{"formula": "NbS2Cl2 (NbS2Cl2 type, monoclinic, F2/m setting, Z = 8)", "source": "measured", "unit cell": "b = 11.09 Å"}
{"formula": "Fe5Si3 (P63/mcm, Mn5Si3 type)", "source": "measured", "unit cell": "a = 6.76 Å, c = 4.72 Å"}
{"formula": "CdGa2Se4 (I-4, thiogallate type)", "source": "measured", "unit cell": "a = 5.74 Å"}
{"formula": "CsCrCl3 (γ, monoclinic, 60 K)", "source": "measured", "unit cell": "a = 12.52 Å, b = 7.15 Å, c = 12.35 Å"}
{"formula": "RbN3 (II, cubic, 588 K)", "source": "measured", "unit cell": "a = 4.35 Å"}
{"formula": "In0.08Sb0.08Zn0.92S0.92 (F-43m, powder, sphalerite, 293 K)", "source": "measured", "unit cell": "a = 5.4 Å"}
{"formula": "Fe3NiN (cubic, Fe4N type)", "source": "measured", "unit cell": "a = 3.78 Å"}
{"formula": "La0.8Sr0.2FeO3 (powder, orthorhombic perovskite)", "source": "measured", "unit cell": "a = 5.53 Å, b = 7.83 Å, c = 5.54 Å"}
{"formula": "(NH4)2SnCl6 (Fm-3m, K2PtCl6 type)", "source": "measured", "unit cell": "a = 10.05 Å"}
{"formula": "V4Al23 (P63/mmc, V4Al23 type)", "source": "measured", "unit cell": "a = 7.69 Å, c = 17.04 Å"}
{"formula": "Yb4Th5S16 (monoclinic, B-centred cell)", "source": "measured", "unit cell": "a = 15.89 Å, b = 10.1 Å, c = 13.2 Å"}
{"formula": "(NPF2)4 (monoclinic, high-temperature form)", "source": "measured", "unit cell": "a = 7.4 Å, b = 13.83 Å, c = 5.16 Å"}